{"formula": "Au0.25In0.75Li (ordered Zintl phase)", "source": "lab-measured", "unit cell": "a = 6.637 Å"}